Measurements on YBa2(Cu0.96Co0.04)3O7 (ceramic, per Co, from Curie constant slope for Co fractions up to 4%, for Co) yield an effective paramagnetic moment of 3.7 μB.
Measurements on Tb2(SO4)3(H2O)8 (for Tb, 300 K) yield an effective paramagnetic moment of 9.5 μB.
Measurements on Dy2O2Bi (I4/mmm, polycrystal, ThCr2Si2 type, for Dy, 40 to 300 K) yield an effective paramagnetic moment of 11 μB.
Measurements on VI2(H2O)6 (for V, 196 K) yield an effective paramagnetic moment of 3.9 μB.
Measurements on Dy2(SO4)3(H2O)8 (for Dy) yield an effective paramagnetic moment of 10 μB.
Measurements on Yb3S4 (for Yb) yield an effective paramagnetic moment of 2.3 μB.
By experiment, one obtains for CeFeSi (P4/nmm, PbFCl type, for Ce) an effective paramagnetic moment of 2.5 μB.
Measurements on CeC2 (for Ce, 70 to 400 K) yield an effective paramagnetic moment of 2.2 μB.
By experiment, one obtains for Er2RhSi3 (AlB2-derived hexagonal, for Er) an effective paramagnetic moment of 9.4 μB.
Measurements on CoSO4(H2O)7 (for Co) yield an effective paramagnetic moment of 5.1 μB.
Measurements on Dy0.8Er0.2Al2 (average per rare-earth atom) yield an effective paramagnetic moment of 10 μB.
Measurements on DyBa2Cu3O7 (for Dy) yield an effective paramagnetic moment of 11 μB.
By experiment, one obtains for Eu (Im-3m, bcc, Curie-Weiss above 100 K, for Eu) an effective paramagnetic moment of 8.3 μB.
Measurements on RbMoF7 (for Mo, 298 K) yield an effective paramagnetic moment of 0.2 μB.
By experiment, one obtains for Fe0.05Au0.95 (spin-glass alloy, clusters may enhance moment, for Fe) an effective paramagnetic moment of 4.9 μB.
Measurements on Nd2O3 (for Nd) yield an effective paramagnetic moment of 3.7 μB.